Experimental results

- NbI4: formation enthalpy (measured) -260 kJ/mol
- Na2SO4 (298.15 K): formation enthalpy (measured) -1380 kJ/mol
- NiSO4 (298.15 K): formation enthalpy (measured) -872.9 kJ/mol
- CuAsS (298 K): formation enthalpy (measured) -64.1 kJ/mol
- KBH4 (298 K): formation enthalpy (measured) -227.4 kJ/mol
- CaS (293 K): formation enthalpy (measured) -469 kJ/mol
- CuSe (β, 298 K): formation enthalpy (measured) -36.8 kJ/mol
- UO2 (cubic, 298 K): formation enthalpy (measured) -1083.7 kJ/mol
- Na2O (298.15 K): formation enthalpy (measured) -414.22 kJ/mol
- CuBr2(NH3)10: formation enthalpy (measured) -1100 kJ/mol
- LaCl3 (293 K): formation enthalpy (measured) -1120 kJ/mol
- Cs4CrO4 (298 K): formation enthalpy (measured) -1588.5 kJ/mol